Values from experiment

## Na2CO3 (288 to 371 K)
Experimental results
heat capacity: 28.9 cal/(mol K)

## HgCl2 (298 K)
Experimental results
heat capacity: 17.7 cal/(mol K)

## H3BO3 (298 K)
Experimental results
heat capacity: 19.61 cal/(mol K)

## MgSiO3
Experimental results
heat capacity: 19.55 cal/(mol K)

## Sm (α, 298 K)
Experimental results
heat capacity: 7.06 cal/(mol K)

## (CdSO4)3(H2O)8 (298 K)
Experimental results
heat capacity: 154 cal/(mol K)

## Pb3(AsO4)2 (286 to 370 K)
Experimental results
heat capacity: 65.5 cal/(mol K)

## Nd2Te3 (298 K)
Experimental results
heat capacity: 31.726 cal/(mol K)

## MgSO4(H2O) (282 K)
Experimental results
heat capacity: 33 cal/(mol K)

## Cr (tabulated as Cv, said usable as Cp, 300 K)
Experimental results
heat capacity: 5.8 cal/(mol K)

## NiO (295.94 K)
Experimental results
heat capacity: 10.55 cal/(mol K)

## Cr3Si (298 K)
Experimental results
heat capacity: 19.3 cal/(mol K)

## Pb2SiO4 (298 K)
Experimental results
heat capacity: 32.78 cal/(mol K)

## AgCl (292.12 K)
Experimental results
heat capacity: 12.08 cal/(mol K)

## Pb (Fm-3m, fcc, 298 K)
Experimental results
heat capacity: 6.36 cal/(mol K)

## UO2 (298 K)
Experimental results
heat capacity: 15.38 cal/(mol K)

## Sm
Experimental results
heat capacity: 6.8 cal/(mol K)

## Sm2O3 (monoclinic, 298 K)
Experimental results
heat capacity: 27.296 cal/(mol K)

## PbS2O3 (293 to 373 K)
Experimental results
heat capacity: 29 cal/(mol K)

## WO3 (297 K)
Experimental results
heat capacity: 18.16 cal/(mol K)

## SiC (α hexagonal, 298 K)
Experimental results
heat capacity: 6.4 cal/(mol K)

## Fe2O3 (R-3c, hematite, 298 K)
Experimental results
heat capacity: 25.04 cal/(mol K)

## WS2 (298 K)
Experimental results
heat capacity: 15.188 cal/(mol K)

## Rb (constant value given from 298 K to melting point, 298 K)
Experimental results
heat capacity: 7.27 cal/(mol K)

## Cs (in region of a transition or heat effect, 298.15 K)
Experimental results
heat capacity: 7.67 cal/(mol K)

## VF3 (298 K)
Experimental results
heat capacity: 21.62 cal/(mol K)

## MnSO4 (298.15 K)
Experimental results
heat capacity: 24.02 cal/(mol K)

## Bi
Experimental results
heat capacity: 6.41 cal/(mol K)

## Ir2S3 (298 K)
Experimental results
heat capacity: 26.122 cal/(mol K)

## CdSe
Experimental results
heat capacity: 11.8 cal/(mol K)

## OsO4 (298 K)
Experimental results
heat capacity: 19.1 cal/(mol K)

## LiCl (298 K)
Experimental results
heat capacity: 12 cal/(mol K)